By experiment, one obtains for GaN (n-type, with Ni) a Schottky barrier for electrons of 0.95 eV.
By experiment, one obtains for Si (with Al) a Schottky barrier for electrons of 0.67 eV.
Measurements on Ga2O3 (C2/m, (010) face, β, with Ni, 300 K) yield a Schottky barrier for electrons of 1.5 eV.
Measurements on Ge (n-type, sputtered, no nitrogen, with Ta) yield a Schottky barrier for electrons of 0.55 eV.
By experiment, one obtains for SiC (P63mc, film, 4H, n-type epilayer 50 um, with Ni, 298 K) a Schottky barrier for electrons of 2 eV.
Measurements on GaN ((0001) face, laterally homogeneous, image-force corrected, with Au) yield a Schottky barrier for electrons of 1.1 eV.
By experiment, one obtains for InP ((110) face, metal deposited on clean cleaved surface, with Ag, 298 K) a Schottky barrier for electrons of 0.5 eV.
Measurements on Ge (n-type, with Ni) yield a Schottky barrier for electrons of 0.49 eV.